Reported measurements

ZnSiAs2 (I-42d, tetragonal) | experimental | unit cell a = 5.6 Å, c = 10.88 Å
CeIn3 (Pm-3m, AuCu3 type) | experimental | unit cell a = 4.68 Å
FeCr (P42/mnm, D8_b, 298 K) | experimental | unit cell a = 8.794 Å, c = 4.552 Å
La1.85Sr0.15CuO4 (bulk) | experimental | unit cell a = 3.777 Å, c = 13.23 Å
SmNiGa3 (I4/mmm, BaAl4 type) | experimental | unit cell a = 4.18 Å, c = 10.1 Å
Co0.05Mg0.95Al2O4 (Fd-3m, spinel, quenched from 1073 K) | experimental | unit cell a = 8.084 Å
Ca10(PO4)6(OH)2 (apatite, unsubstituted, nominal composition) | experimental | unit cell a = 9.433 Å, c = 6.882 Å
(NH4)2SO4 (mascagnite) | experimental | unit cell a = 5.99 Å, b = 10.64 Å, c = 7.8 Å
Cs2NaVF6 (R-3m, powder, Cs2NaCrF6 type) | experimental | unit cell a = 6.24 Å, c = 30.48 Å
Fe (Im-3m, bcc, crystallites in annealed Fe70Cr10B20 ribbon, above 723 K) | experimental | unit cell a = 2.88 Å
BaPt0.85As0.90 (P-6m2, ordered AlB2 type) | experimental | unit cell a = 4.325 Å, c = 4.763 Å
Sr8Al12O24S2 (I-43m) | experimental | unit cell a = 9.257 Å